## Sm (N4,5, for Sm)
Measured results
core-level binding energy: 130 eV

## SnS2 (3d5/2, for Sn)
Measured results
core-level binding energy: 487 eV

## KI (3s, for I)
Measured results
core-level binding energy: 1073.2 eV

## KF (3s, charging-corrected, relative to vacuum, for K)
Measured results
core-level binding energy: 37.8 eV

## W (3p1/2, for W)
Measured results
core-level binding energy: 2572 eV

## Pb0.98Ga0.02Te (Ga 2p1/2, Ga+ component, for Ga)
Measured results
core-level binding energy: 1145.7 eV

## Ga (2s, relative to Fermi level, for Ga)
Measured results
core-level binding energy: 1299 eV

## PtAl2 (Pt 4f7/2, for Pt)
Measured results
core-level binding energy: 72.1 eV

## Ru (3d3/2, for Ru)
Measured results
core-level binding energy: 284.4 eV

## BaF2 (1s, relative to Fermi level, C 1s at 284.0 eV, for F)
Measured results
core-level binding energy: 686.7 eV

## KI (3d3/2, relative to conduction band bottom, for I)
Measured results
core-level binding energy: 633.9 eV

## MnP (Pnma, MnP type, 2p3/2, for P)
Measured results
core-level binding energy: 129.2 eV